composition	Vickers hardness (measured) [kgf/mm²]
SiO2 (amorphous, vitreous silica)	650
Pd (Fm-3m, fcc, annealed)	37